In the laboratory, Cu (polycrystal, 99.9% plus commercial purity, annealed) shows a Young's modulus of 117 GPa.
In the laboratory, Ag (Fm-3m, fcc) shows a Young's modulus of 80 GPa.
According to lab measurements, Co (293 K) has a Young's modulus of 215 GPa.
According to lab measurements, SiC (film, 1800 K) has a Young's modulus of 380 GPa.
In the laboratory, Cr3C2 shows a Young's modulus of 373.13 GPa.
In the laboratory, TiO2 (film, deposited in vacuum, 1e-6 mbar) shows a Young's modulus of 208.58 GPa.
In the laboratory, HfC (cubic, 293 K) shows a Young's modulus of 392 GPa.
In the laboratory, Mn (complex cubic) shows a Young's modulus of 201 GPa.
In the laboratory, W (bcc, 1273 K) shows a Young's modulus of 365 GPa.
In the laboratory, SiC shows a Young's modulus of 344 GPa.
In the laboratory, SiC (F-43m, polycrystal, β, CVD, theoretically dense) shows a Young's modulus of 466 GPa.
In the laboratory, Ge (Fd-3m, diamond, along [100], 298 K) shows a Young's modulus of 103.3 GPa.